Measured properties

compound	activation energy of ionic conduction (measured) [eV]
KHF2 (polycrystal, β, 468 to 498 K)	0.91
Ag2HgI4 (α, 323 to 366.4 K)	0.3705